When Nd2CuO4 is measured, the Néel temperature is 276 K.

When DySb is measured, the Néel temperature is 11 K.

When NpB4 (P4/mbm, ThB4 type) is measured, the Néel temperature is 52 K.

Researchers measured Gd0.705Pr0.295 and found that its Néel temperature is 55 K.

When Tl2NiF4 (I4/mmm, tetragonal) is measured, the Néel temperature is 101 K.

When Ca1.94Sr0.06RuO4 (Pbca, S-Pbca) is measured, the Néel temperature is 150 K.

When VF2 (P42/mnm, rutile) is measured, the Néel temperature is 7 K.

Researchers measured UO2 (first order, coincident with structural transition) and found that its Néel temperature is 30.8 K.

Researchers measured Fe2SiO4 (Pnma, fayalite) and found that its Néel temperature is 65 K.

Researchers measured ZnFe0.1Cr1.9O4 and found that its Néel temperature is 16 K.

When GdBrH is measured, the Néel temperature is 53 K.

Researchers measured Eu (helical spin structure) and found that its Néel temperature is 87 K.

Researchers measured Fe2O3 (R-3c, α, corundum) and found that its Néel temperature is 953 K.

When Nb12O29 is measured, the Néel temperature is 12 K.

When Tb (I) is measured, the Néel temperature is 227.7 K.

When Mn0.92Fe0.08Si (P213, B20, helimagnetic ordering temperature) is measured, the Néel temperature is 10.6 K.

When BaFeO2F (G-type, approximate) is measured, the Néel temperature is 645 K.

Researchers measured Tb (onset of helimagnetic order) and found that its Néel temperature is 228.1 K.

When CePdIn (P-62m, ZrNiAl type) is measured, the Néel temperature is 1.7 K.

When NiCl2 (R-3m, CdCl2 type) is measured, the Néel temperature is 50 K.

Researchers measured FeCl2 (metamagnet, approximate value) and found that its Néel temperature is 24 K.

Researchers measured YMnO3 (P63cm, hexagonal) and found that its Néel temperature is 80 K.

When V1.4Cr0.6O3 (approximate) is measured, the Néel temperature is 75 K.

Researchers measured Bi0.7Ba0.3Fe0.7Ti0.3O3 (ceramic, pseudocubic perovskite, upper of two magnetic transitions) and found that its Néel temperature is 265 K.

When UNi2Al3 (approximate, incommensurate spin density wave) is measured, the Néel temperature is 4.5 K.

Researchers measured YBa2Cu3O6.1 (P4/mmm) and found that its Néel temperature is 410 K.

Researchers measured AmO2 (Fm-3m, CaF2 type) and found that its Néel temperature is 9 K.

Researchers measured NaNiF3 (Pnma, orthorhombic distorted perovskite) and found that its Néel temperature is 149 K.

When MnCO3 is measured, the Néel temperature is 31.6 K.

When Gd0.25Sc0.75 is measured, the Néel temperature is 46 K.

Researchers measured Gd2B5 (monoclinic, less accurate, traces of Gd metal in sample) and found that its Néel temperature is 50 K.

When La2Co3 is measured, the Néel temperature is 315 K.